composition & method & linear thermal expansion coefficient [10⁻⁶/K] \\
\hline
Zn2SiO4 (R-3, willemite, along c, 130 K) & experiment & -0.45 \\